composition	thermal conductivity (measured) [W/(m K)]
TaC (2000 K)	40
HfC0.98 (ceramic, 293 K)	20
TiO2 (P42/mnm, rutile, along c, 5 K)	313
H2 (solid, solid para-H2 with 0.5% ortho, 6 K)	30
Si (polycrystal, 293 K)	34
Al2O3 (ceramic, 2% porosity, 250 K)	43
NaF (sample pressed at 8000 atm, 83 K)	52
RhSb3 (Im-3, polycrystal, skutterudite, hot-pressed, 298 K)	13